Measured properties

## Pb (fcc, for Pb)
Experimental results
interstitial migration energy: 0.01 eV

## Ag (Fm-3m, fcc, for Ag)
Experimental results
interstitial migration energy: 0.088 eV

## AgBr (collinear interstitialcy jump, for Ag)
Experimental results
interstitial migration energy: 0.04 eV

## KCl (neutral halogen interstitial (H-center), after electron pulse irradiation, for Cl)
Experimental results
interstitial migration energy: 0.075 eV

## SrCl2 (Fm-3m, fluorite, anion interstitial, well below Tc, for Cl)
Experimental results
interstitial migration energy: 0.8 eV

## UO2 (for O)
Experimental results
interstitial migration energy: 0.6 eV

## Fe (α, impurity interstitial, for C)
Experimental results
interstitial migration energy: 0.86 eV

## Al2O3 (for Al)
Experimental results
interstitial migration energy: 3.97 eV

## Ag0.7Zn0.3 (self-interstitial)
Experimental results
interstitial migration energy: 0.41 eV

## AgBr (for Ag)
Experimental results
interstitial migration energy: 0.042 eV

## Au (approximate, after deformation at 77 K, for Au)
Experimental results
interstitial migration energy: 0.15 eV

## C (Fd-3m, diamond, self-interstitial, irradiated diamond, for C)
Experimental results
interstitial migration energy: 1.68 eV

## CaF2 (for F)
Experimental results
interstitial migration energy: 0.92 eV

## Ag (for Ag)
Experimental results
interstitial migration energy: 0.1 eV

## Cu (approximate, low-temperature recovery step, for Cu)
Experimental results
interstitial migration energy: 0.1 eV

## AgCl (collinear interstitialcy jump, for Ag)
Experimental results
interstitial migration energy: 0.02 eV

## KBr (negative interstitial ion, uncorrelated recombination stage near 21 K, second-order kinetics assumed, for Br)
Experimental results
interstitial migration energy: 0.06 eV

## BaF2 (for F, 423 to 773 K)
Experimental results
interstitial migration energy: 0.79 eV

## PbF2 (cubic, migration enthalpy, for F, 400 K)
Experimental results
interstitial migration energy: 0.52 eV